Researchers measured Gd2O3 (cubic) and found that its density is 7.41 g/cm³.

Researchers measured NaCaPO4 (buchwaldite) and found that its density is 3.21 g/cm³.